Laboratory data

Measurements on MgSO4(H2O)5 (P-1, at 589 nm, pentahydrite, greatest principal value) yield a refractive index of 1.493.
By experiment, one obtains for H2O (P63/mmc, at 706 nm, ice Ih, relative to vacuum, along c, 270.15 K) a refractive index of 1.3074.
By experiment, one obtains for InSb (at 10600 nm, 298 K) a refractive index of 3.9.
Measurements on HfO2 (film, at 248 nm) yield a refractive index of 2.25.